Measured properties

La2NiO4 (for Ni) | measured | ordered moment 1.68 μB
HoCrO3 (orthorhombic perovskite, for Cr) | measured | ordered moment 2.9 μB
Mn2Pd3 (for Mn) | measured | ordered moment 4.3 μB
Fe4N (corner Fe site, approximate, for Fe) | measured | ordered moment 3 μB
Cr2WO6 (tetragonal, for Cr) | measured | ordered moment 2.1 μB
Na0.5CoO2 (Pmmn, Co1 site (larger moment), low temperature, for Co) | measured | ordered moment 0.34 μB
CrN (orthorhombic, for Cr) | measured | ordered moment 2.4 μB
HoNi2Si2 (for Ho) | measured | ordered moment 9.6 μB
ErRh4B4 (long-range ordered component, for Er, 0.05 K) | measured | ordered moment 5.6 μB
NdNiO3 (perovskite, small-moment Nd site, for Nd, 0.2 K) | measured | ordered moment 0.8 μB
Cr (bcc, maximum of spin density wave, for Cr) | measured | ordered moment 0.6 μB
Fe2SiO4 (Pnma, fayalite, M1 site, canted, for Fe, 50 K) | measured | ordered moment 1.67 μB
PrCo2Si2 (I4/mmm, tetragonal, for Pr, 4.2 K) | measured | ordered moment 3.19 μB
Fe3(PO4)2(H2O)8 (C2/m, vivianite, Fe_II site at 0,0.3898,0, for Fe, 4.2 K) | measured | ordered moment 4.74 μB
YFe11TiN0.5 (I4/mmm, ThMn12 type, 8f site, for Fe) | measured | ordered moment 2.18 μB
HoRhSi (Pnma, TiNiSi type, for Ho) | measured | ordered moment 8.7 μB
BaFe2As2 (antiferromagnetic phase, for Fe) | measured | ordered moment 0.87 μB
Mn0.96Pt1.04 (P4/mmm, CuAuI type, for Mn, 298 K) | measured | ordered moment 4.2 μB
Mn3Pt (Pm-3m, cubic, for Mn, 77 K) | measured | ordered moment 3 μB
HoMo6S8 (Chevrel, z-component, low-temperature saturated, for Ho) | measured | ordered moment 9.1 μB
SeMnO3 (Pnma, powder, perovskite, for Mn, 2.6 K) | measured | ordered moment 4.64 μB
Ni2MnGa (Fm-3m, L2_1, extrapolated to 0 K, for Ni, 0 K) | measured | ordered moment 0.24 μB
Mn3Zn0.96N (polycrystal, M_PTE antiferromagnetic, tetragonal, Mn II site, for Mn, 80 K) | measured | ordered moment 1.4 μB
UBi2 (P4/nmm, Cu2Sb type, for U) | measured | ordered moment 2.1 μB